Another example is HgSb4S8, with an energy gap of around 1.68 eV.

For KFeS2, E_g = 0.35 eV.

TlS2 has an energy gap of around 1.4 eV.

Y4Si3S12 (E_g = 2.5 eV) is a semiconductor.